## Al1.7Cr0.3O3 (R-3c, polycrystal, α-corundum structure)
Experimental results
longitudinal speed of sound: 10.43 km/s